Measured properties

[measured] Li1.10Co0.2Ni0.8O2 (R-3m, powder, α-NaFeO2 type, nominal Li content): unit cell = a = 2.87 Å, c = 14.17 Å
[measured] B4C (R-3m, rhombohedral): unit cell = a = 5.6 Å, c = 12.12 Å
[measured] InN (P63mc, wurtzite): unit cell = c = 5.71 Å
[measured] MnCoVAl (Fm-3m, polycrystal, L2_1 Heusler, as-cast, partial atomic disorder, 298 K): unit cell = a = 5.81 Å
[measured] Fe (δ, bcc, high-temperature phase): unit cell = a = 2.94 Å
[measured] Co2MnAl (Fm-3m, L2_1): unit cell = a = 5.76 Å
[measured] Mg3Hg (P63/mmc, Na3As type): unit cell = a = 4.87 Å, c = 8.66 Å
[measured] PbZrO3 (Pm-3m, cubic perovskite, paraelectric, 523 K): unit cell = a = 4.16 Å
[measured] Hg0.8Cr0.2Ba2Ca2Cu3O8.1 (1223, nominal composition): unit cell = a = 3.87 Å, c = 15.62 Å
[measured] Ta2VC2 (R-3m, hexagonal cell): unit cell = a = 3.04 Å, c = 21.81 Å
[measured] Mo0.4Os0.6 (Os-based solid solution, saturated at about 40 at.% Mo at 1200 C): unit cell = a = 2.76 Å
[measured] Am3Te4 (I-43d, Th3P4 type): unit cell = a = 9.39 Å
[measured] Ga2S3 (P63mc, β, wurtzite, high-temperature form): unit cell = a = 3.69 Å, c = 6.03 Å
[measured] PtV3 (Pm-3n, A15): unit cell = a = 4.81 Å
[measured] Sb (rhombohedral, hexagonal axes): unit cell = a = 4.31 Å
[measured] GaN (film, zincblende, grown by MBE on (100) GaAs): unit cell = a = 4.5 Å
[measured] ZnBi2O6 (P42/mnm, trirutile): unit cell = a = 4.84 Å, c = 9.75 Å
[measured] Ba0.6K0.4BiO2.528 (polycrystal, cubic perovskite, oxygen-deficient, annealed in N2): unit cell = a = 4.32 Å
[measured] U (Im-3m, γ, bcc, high-temperature phase, stable above 1049 K): unit cell = a = 3.52 Å
[measured] V45Co40Si15 (R-3, R-phase, approximate composition, hexagonal axes): unit cell = a = 10.78 Å, c = 19.14 Å
[measured] TaSe2 (P-6m2, 4H(a)): unit cell = a = 3.43 Å, c = 25.55 Å
[measured] ZrS2 (P-3m1, CdI2 type): unit cell = c = 5.83 Å
[measured] Ho(Ti0.5Mo0.5)O4 (I41/a, scheelite): unit cell = a = 5.08 Å, c = 11.09 Å
[measured] KNiF3 (perovskite, cubic or pseudocubic cell, 78 K): unit cell = a = 4 Å
[measured] Be (powder, c.p.h., 297 K): unit cell = a = 2.29 Å, c = 3.58 Å
[measured] Cs2LiYbBr6 (6L (HT-K2LiAlF6 type)): unit cell = a = 7.77 Å, c = 19.24 Å
[measured] K2HgSnSe4 (tetragonal, 203 K): unit cell = a = 8.07 Å, c = 6.95 Å
[measured] GdCo3 (R-3m, powder, PuNi3 type): unit cell = a = 5.03 Å, c = 24.5 Å
[measured] NaCa2Al5Si5O20(H2O)6 (thomsonite, orthorhombic): unit cell = a = 13.07 Å, b = 13.08 Å, c = 13.18 Å
[measured] Na3NiF6 (cryolite type): unit cell = a = 5.44 Å, b = 5.67 Å, c = 7.85 Å
[measured] Rh2As (β, Co2P type (C23)): unit cell = c = 7.37 Å
[measured] CeFeB4 (YCrB4 type, 298 K): unit cell = a = 5.93 Å, b = 11.5 Å, c = 3.51 Å